Measured properties

compound	unit cell (measured)
In5Sn0.5S7 (monoclinic)	a = 9.047 Å, b = 17.013 Å, c = 3.873 Å
Cr2GeC (P63/mmc)	a = 2.95 Å, c = 12.08 Å
Rb2Pt4S6 (powder, K2Pt4S6 type)	a = 7.02 Å, c = 20.08 Å
TiC0.955 (Fm-3m, B1 (NaCl type))	a = 4.327 Å
Cd2SiO4	a = 9.796 Å, b = 11.797 Å, c = 6.007 Å
Nb3Cr3N (Fd-3m, eta (filled Ti2Ni type))	a = 11.51 Å
Nb2O5 (T, orthorhombic)	a = 6.17 Å
LiCl (rock-salt)	a = 5.14 Å
K2Cu(SeO4)2(H2O)6 (Tutton's salt)	a = 9.165 Å, b = 12.224 Å, c = 6.336 Å
CaAl2Si2O8(H2O)4 (gismondite, 15 K)	a = 10.011 Å, b = 10.614 Å, c = 9.853 Å
CdTlSe2 (trigonal (α))	a = 3.723 Å, c = 7.073 Å
FeGeNi (P63/mmc, Ni2In type)	a = 4.016 Å, c = 5.082 Å
AlAsO4 (quartz type (C8))	a = 5.04 Å
BaB6 (cubic)	a = 4.289 Å
Cu3SbSe4 (298 K)	a = 5.654 Å, c = 11.256 Å
Tl2Mo15Se19 (rhombohedral In2Mo15Se19 type)	a = 9.8 Å, c = 58.23 Å
Ti0.5Fe1.5O3	a = 5.05 Å, c = 14.03 Å
NdNbO4 (M (monoclinic))	a = 5.47 Å, b = 11.28 Å, c = 5.14 Å
PrGa (TlI type, Amma setting)	a = 4.19 Å, b = 4.45 Å, c = 11.33 Å
(CaAl2Si2O8)3(CaSO4) (tetragonal)	a = 12.193 Å, c = 7.604 Å
ZnAgAs (C1)	a = 5.912 Å
Nd1.1088Fe4B4 (Fe-B sublattice subcell of composite structure, 298 K)	c = 3.907 Å
Ba2In1.3Co0.7O5 (Pm-3m, powder, cubic perovskite)	a = 4.175 Å
Pr(OH)2Cl (1s monoclinic)	a = 6.21 Å
Mn5(AsO3OH)2(AsO4)2(H2O)10 (geigerite)	a = 7.944 Å, b = 10.691 Å, c = 6.77 Å
TiCl2 (hexagonal)	a = 3.561 Å, c = 5.875 Å
P4S10 (triclinic)	a = 9.07 Å, b = 9.18 Å, c = 9.19 Å
AgGa0.7In0.3Se2 (chalcopyrite)	a = 6.023 Å, c = 11.133 Å
Ti0.7V0.3C0.5H0.55 (fcc)	a = 4.281 Å
Rb6P6O18(Te(OH)6)3(H2O)4	a = 11.222 Å, b = 8.077 Å, c = 11.731 Å
Rb3C60 (Fm-3m, fcc)	a = 14.436 Å
GaK2NaP2	a = 6.613 Å, b = 14.49 Å, c = 6.401 Å